For TaGe2, the forbidden gap is zero. Mg2Ge has a 0.54 eV forbidden gap. How wide is the forbidden gap in K2Ag2GeSe4? It's approximately 2.0 eV. BaZnGeSe4 is a semiconductor. Its forbidden gap is around 2.46 eV.